{"formula": "Fe0.945O (wustite)", "source": "experimental", "unit cell": "a = 4.301 Å"}
{"formula": "LiNbO3 (film, strained film on c-plane sapphire, grown at 710 C, uncertainty 0.06 A, 298 K)", "source": "experimental", "unit cell": "a = 5.24 Å"}
{"formula": "Fe2B(PO4)3 (hexagonal)", "source": "experimental", "unit cell": "a = 8.031 Å"}
{"formula": "Al3U (Pm-3m, ordered Cu3Au type)", "source": "experimental", "unit cell": "a = 4.254 Å"}
{"formula": "SrSnO3 (perovskite)", "source": "experimental", "unit cell": "a = 4.03 Å"}
{"formula": "Cu22Sn9.25Sb0.75S32 (polycrystal, cubic)", "source": "experimental", "unit cell": "a = 10.835 Å"}
{"formula": "MgRbP3O9 (orthorhombic, Pmcn setting)", "source": "experimental", "unit cell": "a = 7.177 Å, b = 11.981 Å, c = 9.339 Å"}
{"formula": "MnAs (orthorhombic)", "source": "experimental", "unit cell": "a = 6.373 Å"}
{"formula": "K2MoF8 (cubic)", "source": "experimental", "unit cell": "a = 10.01 Å"}
{"formula": "SiC", "source": "experimental", "unit cell": "a = 4.36 Å"}
{"formula": "LaSi2 (I41/amd, C_c (ThSi2 type))", "source": "experimental", "unit cell": "a = 4.28 Å, c = 13.75 Å"}
{"formula": "Sc2V3Si4 (P41212)", "source": "experimental", "unit cell": "a = 6.644 Å, c = 12.27 Å"}
{"formula": "Cu1.4Te (P4/nmm, rickardite)", "source": "experimental", "unit cell": "a = 3.97 Å, c = 6.11 Å"}
{"formula": "Fe(NH3)6(BF4)2 (Fm-3m, K2PtCl6 type)", "source": "experimental", "unit cell": "a = 11.34 Å"}
{"formula": "Tl2NiF4 (I4/mmm, K2MgF4 type)", "source": "experimental", "unit cell": "a = 4.054 Å, c = 14.22 Å"}
{"formula": "TiAs (P63/mmc, NiAs type)", "source": "experimental", "unit cell": "a = 3.64 Å, c = 6.15 Å"}
{"formula": "Ge3Sn2CaNa2O12 (Ia-3d, powder, garnet)", "source": "experimental", "unit cell": "a = 12.43 Å"}
{"formula": "BaFe12O19 (P63/mmc, magnetoplumbite, along c, 298 K)", "source": "experimental", "unit cell": "c = 23.182 Å"}
{"formula": "UOs2 (Fd-3m, C15)", "source": "experimental", "unit cell": "a = 7.514 Å"}
{"formula": "Sm2(MoO4)3", "source": "experimental", "unit cell": "a = 10.435 Å, b = 10.472 Å, c = 10.769 Å"}
{"formula": "K2UF6 (β1)", "source": "experimental", "unit cell": "a = 6.54 Å, c = 3.78 Å"}
{"formula": "Bi3AlSb2O11 (cubic)", "source": "experimental", "unit cell": "a = 9.45 Å"}
{"formula": "Sr(Zn0.33Nb0.67)O3 (hexagonal ordered Ba(Sr0.33Ta0.67)O3 type)", "source": "experimental", "unit cell": "a = 5.66 Å, c = 6.95 Å"}
{"formula": "UAl7Fe5 (I4/mmm, ThMn12 type)", "source": "experimental", "unit cell": "a = 8.692 Å, c = 5.018 Å"}